Reported measurements

formula, source, bond length [Å]
"Ar (solid, for Ar-Ar)", measured, 3.7
"YB2 (P6/mmm, AlB2 type, shortest metal-boron distance, from lattice constants, for Y-B)", measured, 2.705
Zr (for Zr-Zr), measured, 3.18
"KAlSi3O8 (C2/m, orthoclase, mean of partly ordered T2 site, for (Si,Al)-O)", measured, 1.633
Rb (for Rb-Rb), measured, 4.87
"ZrAl2 (P63/mmc, C14, for Zr-Al)", measured, 3.103
"ZnF2 (P42/mnm, rutile, four equatorial bonds of octahedron, for Zn-F)", measured, 2.046
"NbO2 (P42/mnm, rutile, for Nb-O)", measured, 2.02
"ThP (Fm-3m, NaCl type, for Th-P)", measured, 2.91
Rh(H2PO4)2(H2O) (for Rh-Rh), measured, 2.487
"NiMn (P4/mmm, AuCu I type, for Ni-Mn)", measured, 2.56
"Rh (for Rh-Rh, 298 K)", measured, 2.689
"Cs6Mo24S26 (R-3, within Mo(1) triangle, for Mo-Mo)", measured, 2.649
"Pu (I4/mmm, δ′, bct, for Pu-Pu, 723 K)", measured, 3.242
"Sn4P3 (R-3m, As3Sn4 type, for Sn-P)", measured, 2.664
"Li4AmO5 (I4/m, tetragonal, shorter bond (4x), for Am-O)", measured, 1.98
"ZnMn2O4 (I41/amd, distorted spinel, shorter 4 of 6 bonds, Jahn-Teller distorted, for Mn-O)", measured, 1.93
"NH4VO3 (bridging oxygen, for V-O)", measured, 1.81
"Bi3Mn4O12(NO3) (P3, powder, Mn(3)-O(3), for Mn-O)", measured, 1.89
"Yb2SiO5 (RE Oxy B type, mean over 6-coordinated Yb site, for Yb-O)", measured, 2.23
"Nd (hexagonal, to closest atom out of basal plane, for Nd-Nd)", measured, 3.63
"SiO2 (P3121, α-quartz, shorter of two Si-O distances, for Si-O)", measured, 1.597
"PrO2 (Fm-3m, fluorite, for Pr-O)", measured, 2.32
"Cs4Co3F10 (M-F within face-sharing octahedra, for Co-F)", measured, 2.057